Laboratory data

compound & method & static permittivity \\
\hline
BaTiO3 (eps11, constant stress, poled) & experiment & 1600 \\
RbCl (298 K) & experiment & 4.9 \\
GaAs (linear fit below 600 K, extrapolated to 0 K) & experiment & 12 \\
Zr0.8Sn0.2TiO4 (ceramic, at 10 GHz) & experiment & 40 \\